Experimental results

CuCoNiCrFe (polycrystal, fcc, as-cast) | experimental | Vickers hardness 133 kgf/mm²
Os (hcp, annealed) | experimental | Vickers hardness 400 kgf/mm²
NiAl (film, vacuum plasma sprayed deposit, annealed 12 h at 1100 C, near-stoichiometric) | experimental | Vickers hardness 310 kgf/mm²
CoFe (wairauite, natural mineral grains) | experimental | Vickers hardness 255 kgf/mm²
Pt (polycrystal, annealed at 800 C, commercial purity about 99.99%) | experimental | Vickers hardness 40 kgf/mm²
W (polycrystal, 99.95% pure, sintered, swaged, annealed 1590 C) | experimental | Vickers hardness 360 kgf/mm²
BN (F-43m, ceramic, zincblende, 500 g load, sintered compact made from wurtzite BN) | experimental | Vickers hardness 6500 kgf/mm²
ZrO2 (ceramic, hot isostatically pressed) | experimental | Vickers hardness 1300 kgf/mm²
UIn0.8Ni4.2 (F-43m, UNi5 type) | experimental | Vickers hardness 658 kgf/mm²
Mg (polycrystal, macrohardness, hot extruded, 99% purity, 298 K) | experimental | Vickers hardness 45 kgf/mm²
Pt0.95Au0.05 (5 wt% Au) | experimental | Vickers hardness 90 kgf/mm²
WC (ceramic, hexagonal, hot-pressed, practically dense) | experimental | Vickers hardness 1620 kgf/mm²